Measured properties

composition, source, band gap [eV]
"CdS (P63mc, wurtzite, direct, 298 K)", measured, 2.48
"InSb (cubic, direct, 4.2 K)", measured, 0.23
"AlAs (indirect, conduction minimum at X)", measured, 2.23
WS2 (p-type), measured, 1.3
AgIn5S8 (Pt-loaded photocatalyst), measured, 1.8
Cu2O, measured, 2.14
"SiC (R3m, 15R, indirect)", measured, 2.99
"ZnTe (direct, 0 K)", measured, 2.4
"CdS (P63mc, wurtzite, 298 K)", measured, 2.42
"LaAlO3 (film, MBE film on Ge)", measured, 5.7
GaAs0.6P0.4 (direct), measured, 1.89
"KBr (interband absorption edge, photoconductivity, 77 K)", measured, 7.8
"GaSb (F-43m, zincblende, direct, 300 K)", measured, 0.72
"LaI3 (Cmcm, PuBr3 type, Ce-doped)", measured, 3.3
"Ag0.22In0.22Zn1.56S2 (solid solution photocatalyst, loaded with 3 wt% Pt)", measured, 2.3
"CuInSnSe4 (film, spray-pyrolysed)", measured, 0.9